## Dy2Co3Ge5 (Lu2Co3Si5 type)
Lab-measured results
unit cell: a = 9.627 Å, b = 11.8 Å, c = 5.707 Å

## Li3.4Ga0.2SiO4 (powder, Li4SiO4 type)
Lab-measured results
unit cell: a = 5.148 Å, b = 6.132 Å, c = 5.25 Å